When (ClS)2N(MoCl5(NSCl)) (P21/c, Cl(1), shortest of five Mo-Cl bonds in anion, for Mo-Cl) is measured, the bond length is 2.324 Å.
Researchers measured YBa2Cu3O6 (tetragonal, Cu1-O1 bond, for Cu-O) and found that its bond length is 1.8 Å.
When LiNbO3 (R3c, ferroelectric, shorter of two Nb-O bond lengths, for Nb-O) is measured, the bond length is 1.878 Å.
When YBa2Cu4O8 (Cmmm, Y-124, Cu2-O2 bond, two equal, for Cu-O) is measured, the bond length is 1.935 Å.